Ca5(SiO4)2CO3 (at 589 nm, spurrite, least principal value) | experimental | refractive index 1.6
Al(OH)3 (powder, mean index) | experimental | refractive index 1.6